Experimental results

[experimental] SiO2 (amorphous, fused silica, tabulated against temperature; may be mean from near room temperature up to T, 673 K): linear thermal expansion coefficient = 0.635 10⁻⁶/K
[experimental] La0.8Sr0.2FeO3 (ceramic, perovskite, oxygen-deficient (3-delta), 298 to 1273 K): linear thermal expansion coefficient = 11.05 10⁻⁶/K
[experimental] Ag0.906Mn0.094 (well-annealed alloy, 750 K): linear thermal expansion coefficient = 24 10⁻⁶/K
[experimental] Al2O3 (ceramic, 99% alumina, typical grade, 300 to 600 K): linear thermal expansion coefficient = 9 10⁻⁶/K
[experimental] BaTiO3 (perovskite, cubic, mean linear coefficient, 403 to 473 K): linear thermal expansion coefficient = 10 10⁻⁶/K
[experimental] AlN (ceramic, 96-98% dense): linear thermal expansion coefficient = 4.8 10⁻⁶/K
[experimental] PbWO4 (along c, 293 to 1073 K): linear thermal expansion coefficient = 24 10⁻⁶/K
[experimental] TiO2 (polycrystal, 298 to 773 K): linear thermal expansion coefficient = 8.22 10⁻⁶/K
[experimental] SiC (approximate, whisker): linear thermal expansion coefficient = 4.9 10⁻⁶/K
[experimental] K3C60 (298 K): linear thermal expansion coefficient = 28 10⁻⁶/K
[experimental] I (averaged over directions, 100 K): linear thermal expansion coefficient = 70 10⁻⁶/K
[experimental] Al2O3 (ceramic, 99+% alumina, sintered, 298 to 1072 K): linear thermal expansion coefficient = 8.1 10⁻⁶/K